Reported measurements

[measured] K3NdCl6: melting point = 696 °C
[measured] Ge2Sb2Te5 (approximate): melting point = 600 °C